Reported measurements

Q: What heat capacity has been measured for S4N4H4 (298 K)?
A: 191 J/(mol K).

Task: give the experimental result for Ge (298 K).
Answer: heat capacity 23.43 J/(mol K)

Task: give the experimental result for ZnSO4(H2O)6 (298 K).
Answer: heat capacity 358 J/(mol K)

Task: give the experimental result for CsCl (Pm-3m, bcc, 298 K).
Answer: heat capacity 52.5 J/(mol K)

Task: give the experimental result for Tl (293 K).
Answer: heat capacity 26 J/(mol K)

Q: What heat capacity has been measured for Tl (293 K)?
A: 26.5 J/(mol K).

Task: give the experimental result for K4Fe(CN)6 (273 K).
Answer: heat capacity 320 J/(mol K)

Q: What heat capacity has been measured for CoF2 (298 K)?
A: 68.9 J/(mol K).